Table 2. Band gap of some solids
Material	E_g (eV)
TlMo6S8	0
Mo6I2S6	0